Reported measurements

Measurements on Ag8SiS6 (cubic) yield a unit cell of a = 10.63 Å. By experiment, one obtains for CoZnSnO4 (Fd-3m, spinel) a unit cell of a = 8.647 Å.